Reported measurements

Experiments find that C (Fd-3m, diamond, CVD diamond) has a thermal conductivity of 400 W/(m K). Experiment gives H2O (P63/mmc, ice Ih, 213.15 K) a thermal conductivity of 2.759 W/(m K). Experiment gives ZnS (polycrystal, vapor deposited, 773 K) a thermal conductivity of 10 W/(m K). Experiment gives I (provisional value, 273.2 K) a thermal conductivity of 0.481 W/(m K). Experiment gives SiO2 (quartz) a thermal conductivity of 9.9 W/(m K). Experiments find that Al2O3 (α) has a thermal conductivity of 25 W/(m K). Experiment gives Al (fcc, 99.996% purity, 100 K) a thermal conductivity of 301.2 W/(m K). Experiments find that V (high purity, electrotransport purified, 298 K) has a thermal conductivity of 35 W/(m K). Experiments find that EuB6 (ceramic, total, hot-pressed sample, 298 K) has a thermal conductivity of 23 W/(m K). Experiments find that Au (fcc, 293 K) has a thermal conductivity of 300 W/(m K). Experiment gives Cu (Fm-3m, fcc) a thermal conductivity of 394 W/(m K). Experiments find that MoS2 (film, 5 layers, exfoliated, in the basal plane, 300 K) has a thermal conductivity of 30 W/(m K). Experiment gives Si (400 K) a thermal conductivity of 98.9 W/(m K). Experiment gives U (orthorhombic, 293 K) a thermal conductivity of 29.6 W/(m K). Experiments find that ZnS (F-43m, zincblende, Cr2+-doped laser material, 300 K) has a thermal conductivity of 27 W/(m K). Experiments find that BeO (ceramic, 97% dense, 373 K) has a thermal conductivity of 215 W/(m K).